Laboratory data

By experiment, one obtains for LaBa0.5Sr0.25Ca0.25Co2O5 (ceramic, A-site ordered double perovskite, tetragonal, oxygen content 5+delta, includes expansion from oxygen loss, 623 to 1123 K) a linear thermal expansion coefficient of 24 10⁻⁶/K. Measurements on EuB6 (Pm-3m, CaB6 type) yield a linear thermal expansion coefficient of 6.9 10⁻⁶/K. By experiment, one obtains for SiC (mean, within about 25-1000 C) a linear thermal expansion coefficient of 4.8 10⁻⁶/K. By experiment, one obtains for CsBr (300 K) a linear thermal expansion coefficient of 47 10⁻⁶/K. Measurements on YAlO3 (perovskite, along b) yield a linear thermal expansion coefficient of 11.7 10⁻⁶/K. Measurements on U (orthorhombic, along c, 293 K) yield a linear thermal expansion coefficient of 20 10⁻⁶/K. Measurements on ZnS (polycrystal, hot-pressed, 70 K) yield a linear thermal expansion coefficient of 0.53 10⁻⁶/K. By experiment, one obtains for Ta0.901W0.099 (well-annealed alloy, provisional values, 293 K) a linear thermal expansion coefficient of 5.9 10⁻⁶/K. By experiment, one obtains for ZnTe (75 K) a linear thermal expansion coefficient of 2.94 10⁻⁶/K. Measurements on InSb (173 K) yield a linear thermal expansion coefficient of 4 10⁻⁶/K. By experiment, one obtains for Al2O3 (ceramic, α, 99.9% pure, fine-grained, 298 to 1273 K) a linear thermal expansion coefficient of 8.3 10⁻⁶/K. By experiment, one obtains for Nb2AlC (ceramic) a linear thermal expansion coefficient of 8.1 10⁻⁶/K.